Reported measurements

Q: What Curie temperature has been measured for SrCoO3 (film, perovskite, epitaxial on (001) SrTiO3, electrochemically oxidised, delta ~0.5 in SrCoO2.5+delta)?
A: 275 K.

Q: What Curie temperature has been measured for Pr2Fe17 (R-3m, Th2Zn17 type)?
A: 283 K.

Task: give the experimental result for Dy0.6Ho0.4Al2 (in 19 kOe field).
Answer: Curie temperature 61 K

Task: give the experimental result for EuRu4Sb12 (filled skutterudite).
Answer: Curie temperature 4 K

Q: What Curie temperature has been measured for Eu0.95Fe4Sb12 (polycrystal, filled skutterudite, ferrimagnetic onset)?
A: 88 K.

Task: give the experimental result for NdFe9.5Mo2.5 (I4/mmm, ThMn12 type).
Answer: Curie temperature 350 K

Q: What Curie temperature has been measured for Er0.4Ho0.6Rh4B4 (reentrant superconductor, ferromagnetic transition)?
A: 3.5 K.

Q: What Curie temperature has been measured for Ho0.2Tb0.8?
A: 171 K.

Q: What Curie temperature has been measured for Na5Fe3F14 (chiolite)?
A: 90 K.

Q: What Curie temperature has been measured for SrRuO3 (Pnma, orthorhombic perovskite, GdFeO3 type, bulk)?
A: 165 K.

Q: What Curie temperature has been measured for Y3Fe5O12 (Ia-3d, garnet)?
A: 555 K.

Task: give the experimental result for Nd0.67Ba0.33Mn0.98Fe0.02O3.
Answer: Curie temperature 134 K

Q: What Curie temperature has been measured for GdCo1.8Al0.2 (Fd-3m, C15)?
A: 291 K.

Q: What Curie temperature has been measured for U3Al2Si3 (tetragonal, non-collinear order with net ferromagnetic moment in ab-plane)?
A: 36 K.

Task: give the experimental result for Mn3(Cr(CN)6)2(H2O)15 (polycrystal, approximate).
Answer: Curie temperature 65 K

Task: give the experimental result for Fe3C (cohenite).
Answer: Curie temperature 483 K

Q: What Curie temperature has been measured for Mn5Ge3 (film, epitaxial film on Ge(111))?
A: 297 K.

Task: give the experimental result for Gd.
Answer: Curie temperature 291.8 K

Q: What Curie temperature has been measured for MnSe2 (film, two-dimensional layer, approximate)?
A: 300 K.

Q: What Curie temperature has been measured for SrCoO3 (Pm-3m, polycrystal, cubic perovskite, electrochemical synthesis)?
A: 280 K.

Task: give the experimental result for Fe2P (P-62m).
Answer: Curie temperature 214 K

Q: What Curie temperature has been measured for MnB (orthorhombic)?
A: 566 K.

Q: What Curie temperature has been measured for Dy0.25Er0.75Al2 (Fd-3m, cubic Laves (MgCu2 type))?
A: 24 K.

Q: What Curie temperature has been measured for CoFe2O4 (Fd-3m, powder, spinel, quenched from 1200 °C)?
A: 792 K.

Q: What Curie temperature has been measured for CuCr2Se4 (Fd-3m, spinel, approximate)?
A: 440 K.

Task: give the experimental result for Pr2Fe23B3 (metastable cubic phase).
Answer: Curie temperature 644 K

Task: give the experimental result for Tb3Al2 (polycrystal, essentially antiferromagnetic below 10 K).
Answer: Curie temperature 190 K

Task: give the experimental result for Ga0.95Mn0.05As (film, as-grown, tensile strained epilayer on (Ga,In)As).
Answer: Curie temperature 55 K

Task: give the experimental result for NdFe10.5V1.5 (I4/mmm, ThMn12 type).
Answer: Curie temperature 600 K

Task: give the experimental result for CeCo12B6.
Answer: Curie temperature 138 K

Task: give the experimental result for Ni45Fe5Mn25Ga25 (austenite).
Answer: Curie temperature 399 K

Q: What Curie temperature has been measured for BaRuO3 (perovskite)?
A: 50 K.